{"formula": "Pd77.5Cu6Si16.5 (amorphous)", "source": "measured", "Vickers hardness [GPa]": 4.98}
{"formula": "Er", "source": "measured", "Vickers hardness [GPa]": 0.589}
{"formula": "NbC (50 g load)", "source": "measured", "Vickers hardness [GPa]": 20}
{"formula": "Lu3Al5O12 (ceramic, garnet, transparent, spark plasma sintered)", "source": "measured", "Vickers hardness [GPa]": 17}
{"formula": "Si3N4 (ceramic, commercial bearing grade, 50 N load)", "source": "measured", "Vickers hardness [GPa]": 15.7}
{"formula": "AlN", "source": "measured", "Vickers hardness [GPa]": 18}
{"formula": "Ga2O3 (C2/m, (010) face, β)", "source": "measured", "Vickers hardness [GPa]": 6.55}
{"formula": "AlN (P63mc, ceramic, wurtzite, translucent, >99.5% purity)", "source": "measured", "Vickers hardness [GPa]": 11.768}
{"formula": "Sr0.7Ce0.7Nd0.7Ti2.5Al0.5O9 (ceramic, perovskite, 90.7% dense, solidified from melt)", "source": "measured", "Vickers hardness [GPa]": 6.9}
{"formula": "Al2O3 (ceramic, 99.8% purity)", "source": "measured", "Vickers hardness [GPa]": 15}
{"formula": "CuAl (C2/m)", "source": "measured", "Vickers hardness [GPa]": 6.28}
{"formula": "Ni45Ti20Zr25Al10 (amorphous)", "source": "measured", "Vickers hardness [GPa]": 7.91}
{"formula": "La", "source": "measured", "Vickers hardness [GPa]": 0.491}
{"formula": "Al2O3 (ceramic, α, sintered, nominally 99% alumina, 97.1% dense)", "source": "measured", "Vickers hardness [GPa]": 14.8}
{"formula": "B (100 g load)", "source": "measured", "Vickers hardness [GPa]": 50}
{"formula": "InN", "source": "measured", "Vickers hardness [GPa]": 11.2}